## GaAs (F-43m, zincblende, split-off)
Measured results
hole mass: 0.14 m_e

## GaAs (F-43m, zincblende, density-of-states, recommended value, heavy holes, 300 K)
Measured results
hole mass: 0.5 m_e

## AgBr (polaron mass, L point, parallel to 111, along [111])
Measured results
hole mass: 1.71 m_e

## CdSe (hexagonal, averaged over directions parallel and perpendicular to c)
Measured results
hole mass: 0.56 m_e